formula & method & thermal conductivity [W/(m K)] \\
\hline
Cu (film, electrodeposited) & experiment & 406 \\
SiO2 (along c, 323 K) & experiment & 11 \\
C (Fd-3m, diamond, pure, 298 K) & experiment & 2300 \\
Mo (99.9% pure, wrought, 373 K) & experiment & 146 \\
MgO & experiment & 47 \\
MgO (ceramic, sintered, low porosity, 673 K) & experiment & 16 \\
BeO (ceramic, 673 K) & experiment & 93 \\
MgO (ceramic, dense, fine-grained, 470 K) & experiment & 25 \\
GdTa3O9 (1073 K) & experiment & 1.8 \\
Zr (crystal bar, 533 K) & experiment & 19 \\
Fe & experiment & 80 \\
Cu (298 K) & experiment & 380 \\
Cu (422 K) & experiment & 372 \\
MgAl2O4 (ceramic, dense, fine-grained, typical value, 773 K) & experiment & 9 \\
Si3N4 (ceramic, sintered reaction-bonded, Y2O3 and MgO additives, post-sintered 12 h at 1900 C) & experiment & 117 \\
Fe (commercially pure, at 60% of melting temperature) & experiment & 32 \\
Yb2Zr2O7 (Fm-3m, ceramic, fluorite, corrected for 2-5% porosity, 673 K) & experiment & 1.6 \\
KI (typical value, depends on purity and specimen size, 0.6 K) & experiment & 22 \\
CeS1.33 (ceramic, lattice part, sintered, 1300 K) & experiment & 0.8 \\
KCl (460 K) & experiment & 3.9 \\
ZnS (polycrystal, cubic, CVD, hot isostatically pressed, multispectral grade) & experiment & 27 \\
ThN (high-density zone-melted, interpolated between measurements, 200 K) & experiment & 54 \\
Cu (commercial purity, grade T2) & experiment & 385 \\
C (Fd-3m, diamond, type I, 273 K) & experiment & 1000 \\